Y (along c, 200 K) by measurement -> Seebeck coefficient -3.2 μV/K
Bi2Se3 (2.6e+18 carriers per cm³, n-type, zero magnetic field, approximate, printed as magnitude, 64 K) by measurement -> Seebeck coefficient -82 μV/K